Measured properties

composition & method & effective paramagnetic moment [μB] \\
\hline
Sm2O3 (from susceptibility at T, not Curie-Weiss fit, for Sm, 293 K) & experiment & 1.58 \\
NdZnSi (P6/mmm, AlB2 type, for Nd) & experiment & 3.62 \\
NpBe13 (for Np) & experiment & 2.76 \\
NdPt2Si2 (for Nd) & experiment & 3.55 \\
Y3CoNi12B2 (average per 3d atom (Co and Ni)) & experiment & 1.67 \\
NpB4 (approximate, for Np, 80 to 140 K) & experiment & 1.4 \\
GdB4 (P4/mbm, UB4 type, for Gd) & experiment & 7.98 \\
GdCo4B (for Co) & experiment & 3.5 \\
Dy2NiGe3 (polycrystal, AlB2-derived hexagonal, fit above 100 K, for Dy) & experiment & 10.68 \\
Tb0.6Y0.4Ni2B2C (for Tb, along c) & experiment & 10.07 \\
Bi20Ni6O38 (I23, powder, gamma-Bi2O3 type, for Ni) & experiment & 3.4 \\
TiBe1.9Cu0.1 (for Ti, 35 to 120 K) & experiment & 1.72 \\
K4Cr(CN)6(H2O)2 (from susceptibility at 293 K, for Cr, 293 K) & experiment & 3.14 \\
La2Ca2MnO7 (layered perovskite, approximate, for Mn, 298 K) & experiment & 4 \\
Tm (paramagnetic state, for Tm, 298 K) & experiment & 7.61 \\
DyCu2Ge2 (for Dy) & experiment & 10.6 \\
NdRu4Sb12 (Im-3, filled skutterudite, low-temperature Curie-Weiss fit below 50 K, for Nd) & experiment & 2.31 \\
TcF6 (for Tc, 300 K) & experiment & 0.45 \\
Cs3Mo2Br9 (temperature-dependent, coupled Mo-Mo pairs, for Mo, 300 K) & experiment & 0.52 \\
UCd11 (Curie-Weiss fit 80-300 K, for U, 80 to 300 K) & experiment & 3.45 \\
CaFeO3 (perovskite, above the Néel temperature, for Fe) & experiment & 5.6 \\
HoBa2Cu3O6.13 (tetragonal, vacuum annealed, oxygen-deficient, for Ho) & experiment & 10.6 \\
SmCu2Si2 (for Sm) & experiment & 1.12 \\
CeNi2As2 (HT, for Ce) & experiment & 2.46 \\